[experimental] C (Fd-3m, diamond, infrared transparent range): refractive index = 2.4